composition & method & Debye temperature [K] \\
\hline
Pt (from the -2 moment of the phonon spectrum (Debye-Waller type)) & experiment & 236 \\
Pb (from elastic constants, T to 0 K, elastic) & experiment & 105 \\
Al2O3 & experiment & 973 \\
La & experiment & 130 \\
KBr0.765I0.235 (Fm-3m, rock salt, from room-temperature elastic constants, Hill average, elastic, 300 K) & experiment & 158.2 \\
Nb0.5Ta0.5 & experiment & 261 \\
As2O3 (measured at about half the Debye temperature) & experiment & 140 \\
Al2O3 (sapphire, approximate, synthetic sapphire) & experiment & 980 \\
Ba8Zn7.7Ge38.3 (diffraction) & experiment & 267 \\
Mn (from heat capacity near half the Debye temperature, calorimetric) & experiment & 420 \\
Y5Ge2Si2 & experiment & 290 \\
Li (from specific heat between half and 1.5 times theta, calorimetric) & experiment & 430 \\
Pb (fcc) & experiment & 96 \\
La (β) & experiment & 147 \\
KI (cubic) & experiment & 132 \\
Mg1.6Fe0.4SiO4 (Fd-3m, spinel, from heat capacity at 350-700 K, calorimetric) & experiment & 944 \\
ZnTe (F-43m, zinc blende, diffraction, 298 K) & experiment & 185 \\
Mo (natural isotopic composition, low-temperature limit, calorimetric) & experiment & 467.1 \\
GdB6 & experiment & 745 \\
Al (elastic) & experiment & 413 \\
Ta (low-temperature limit, approximate) & experiment & 240 \\
Si (elastic-limit (low-temperature) value, semiconducting phase) & experiment & 647 \\
Pb (from sound speed and density at standard temperature and pressure, elastic) & experiment & 88 \\
Ag (calculated from sound speed, elastic) & experiment & 216 \\
Zn (from elastic constants extrapolated to 0 K, elastic) & experiment & 320 \\
Pt (calorimetric) & experiment & 230 \\
Ca (Debye fit to specific heat over the temperature range, calorimetric, 22 to 62 K) & experiment & 226 \\
Mo (limit T to 0 K, calorimetric) & experiment & 423 \\
TiC (diffraction) & experiment & 740 \\
Mo2C (polycrystal, alpha-Mo2C, orthorhombic, computed per mole of Mo atoms, not per all atoms; nominal composition Mo0.65C0.35, calorimetric) & experiment & 473 \\
Mg (from heat capacity near half the Debye temperature, calorimetric) & experiment & 330 \\
H2 (hcp, para-hydrogen, 58 K) & experiment & 116 \\